Experimental results

HgBa2CaCu2O6 (Hg1212, with unspecified excess oxygen delta) by measurement -> superconducting temperature 127 K